Reported measurements

According to lab measurements, Li2B4O7 (at 2325.42 nm, along c, 298 K) has a refractive index of 1.5228.
According to lab measurements, AlO(OH) (at 589 nm, II, greatest principal value) has a refractive index of 1.661.
According to lab measurements, CuFe(SO4)2(OH)(H2O)4 (P21/m, at 589 nm, guildite, least principal value) has a refractive index of 1.623.
According to lab measurements, CuCl (at 632 nm) has a refractive index of 1.96.
According to lab measurements, Si (amorphous) has a refractive index of 3.32.
According to lab measurements, CaF2 (Fm-3m, at 1500 nm, fluorite, read from a plotted curve) has a refractive index of 1.429.
In the laboratory, AgI (extrapolated to infinite wavelength) shows a refractive index of 2.13.
According to lab measurements, Na2Fe(SO4)2(H2O)4 (at 589 nm, middle principal value) has a refractive index of 1.5.
In the laboratory, KH2PO4 (visible, at 590 or 630 nm, along c) shows a refractive index of 1.47.
According to lab measurements, NaAlSi3O8 (at 589 nm, albite, natural, 98 mol% albite, middle principal value) has a refractive index of 1.533.
According to lab measurements, Lu3Al5O12 (Ia-3d, at 1064 nm, garnet) has a refractive index of 1.82.
According to lab measurements, K2Mg(SO4)2(H2O)6 (at 656 nm, greatest principal value) has a refractive index of 1.4731.
In the laboratory, BaF2 (Fm-3m, at 589 nm, CaF2 structure) shows a refractive index of 1.474.
According to lab measurements, GaAs (at 5000 nm, cubic -43m) has a refractive index of 3.3.
In the laboratory, Pb (at 405 nm) shows a refractive index of 1.56.
In the laboratory, NaGdF4 (P-6, hexagonal, along c) shows a refractive index of 1.507.
According to lab measurements, Ca3Al2O6 (cubic, clinker mineral) has a refractive index of 1.71.
According to lab measurements, Ge (film, in the infrared) has a refractive index of 4.05.
In the laboratory, CuSeO4(H2O)5 (at 589 nm, middle principal value) shows a refractive index of 1.56.
According to lab measurements, Na2Al2Si3O10(H2O)2 (Fdd2, at 589 nm, natrolite, middle principal value) has a refractive index of 1.4822.
According to lab measurements, NaCu2(SO4)2OH(H2O) (C2/m, at 589 nm, natrochalcite, least principal value) has a refractive index of 1.649.
According to lab measurements, NaPO3 (amorphous, at 546.1 nm) has a refractive index of 1.484.
According to lab measurements, Gd2SiO5 (at 440 nm) has a refractive index of 1.85.
According to lab measurements, Al2O3 (at 706.5 nm, ruby, ruby, 0.05 wt% Cr, in the basal plane, 295 K) has a refractive index of 1.763.